Reported measurements

PbTe (Fm-3m, at 700 nm, altaite) was studied experimentally, and its reflectance equals 60 %. As measured, Au (at 508 nm) is found to have a reflectance of 50 %. As measured, FeAsS (at 640 nm, arsenopyrite, along c) is found to have a reflectance of 51 %. AgBi1.6Te2 (at 594 nm, volynskite) was studied experimentally, and its reflectance equals 55 %. As measured, Cu4Fe5S8 (at 700 nm, haycockite, R2, polished section) is found to have a reflectance of 40 %. As measured, Al2O3 (at 14000 nm, sapphire) is found to have a reflectance of 91 %. As measured, Tl2Cu3FeSe4 (at 400 nm, bukovite, R1, lower of two polarisations) is found to have a reflectance of 20 %. Cu (at 546 nm, native copper) was studied experimentally, and its reflectance equals 61 %.